Q: What density has been measured for Al2O3 (trigonal (-3m))?
A: 4 g/cm³.

Task: give the experimental result for NiMn0.02Fe1.9O4 (X-ray density).
Answer: density 5.38 g/cm³

Task: give the experimental result for Kr (Fm-3m, ccp, 58 K).
Answer: density 2.97 g/cm³

Q: What density has been measured for Pu (δ, fcc, X-ray density for Pu atomic weight 244, 593 K)?
A: 16.254 g/cm³.

Task: give the experimental result for FeO(OH) (goethite, natural mineral, specific gravity).
Answer: density 4.3 g/cm³

Task: give the experimental result for Ge3.5Sn3.5Sb2Te10 (cubic, quenched metastable high-temperature phase).
Answer: density 6.332 g/cm³

Task: give the experimental result for CH (amorphous, film, a-C:H, dual beam CH4+Ar, H/C 1.0).
Answer: density 1.8 g/cm³

Task: give the experimental result for KAlSi2O6 (leucite, specific gravity of natural mineral).
Answer: density 2.45 g/cm³

Task: give the experimental result for Cr (printed as specific gravity).
Answer: density 7.2 g/cm³

Task: give the experimental result for Yb (α, 298 K).
Answer: density 6.959 g/cm³

Task: give the experimental result for Si3N4 (ceramic, typical value, zero porosity).
Answer: density 3.25 g/cm³

Task: give the experimental result for Sc2Si2O7 (thortveitite).
Answer: density 3.3 g/cm³